[measured] Ni (fcc, derived from single-crystal elastic constants, along [111]): Young's modulus = 303 GPa